composition	bond length (experimental) [Å]
NaGe2N3 (Cmc21, wurtzite-related, mean of 4 bonds, for Na-N)	2.43
InMo4O6 (NaMo4O6 type, for In-In)	2.863
S2N2(SbCl5)2 (I-42d, for Sb-Cl)	2.3
OsO2 (rutile type, the other two bonds of the octahedron, for Os-O)	1.962